In the laboratory, Cs2Cd(SO4)2(H2O)6 (at 589 nm, monoclinic, middle principal value) shows a refractive index of 1.5.
According to lab measurements, CsBr (at 5000 nm) has a refractive index of 1.667.
According to lab measurements, NaHSO4(H2O)1 (at 589 nm, least principal value, 298 K) has a refractive index of 1.43.
In the laboratory, K2Na6Be4Si14O36(H2O)9 (at 589 nm, lovdarite, greatest principal value) shows a refractive index of 1.518.
In the laboratory, PbO (at 589 nm, litharge, along c) shows a refractive index of 2.535.
In the laboratory, LiGaO2 (at 2800 nm, x and z indices not resolved, greatest principal value) shows a refractive index of 1.72.
In the laboratory, CaCl2 (orthorhombic) shows a refractive index of 1.52.
In the laboratory, MnSO4(H2O)7 (P21/c, at 589 nm, mallardite, middle principal value) shows a refractive index of 1.465.